Measured properties

compound	cohesive energy (measured) [kcal/mol]
Sb (standard enthalpy of formation of gaseous atoms)	62.7
RbF	169.8
Tl (P63/mmc, hcp, heat of sublimation)	43
Sn (heat of sublimation, 298 K)	72
NbN	347
CsH	82
InAs (F-43m, zincblende)	144
Au (internal heat of sublimation, 298 K)	89.9
Ta (heat of atomization)	186.9
Cu (sublimation heat at 0 K with zero-point energy added, 0 K)	81.82
Lu (standard sublimation enthalpy at 298 K, derived from high-temperature vapour data, 298 K)	94.7
Sc (heat of sublimation, 298 K)	93
Pb (sublimation energy)	47.5
Be (enthalpy of atomization at 298 K, 298 K)	77.5
Mg (heat of formation of gaseous atoms)	35
Ag (heat of vaporisation at 0 K, derived from vapour pressures, 0 K)	67.87
Am (enthalpy of vaporization at 298 K, 298 K)	67.9
La (enthalpy of atomisation at 298 K, 298.15 K)	103
Mg3N2 (enthalpy of atomisation at 298.15 K, 298.15 K)	442.96
Mn (heat of sublimation)	67.2
C (enthalpy of atomisation at 298 K, 298 K)	171.29
K (sublimation enthalpy at 298 K, 298 K)	21.4
Be (heat of sublimation, approximate)	75
Rb (enthalpy of formation of gaseous atoms, 298 K)	19.5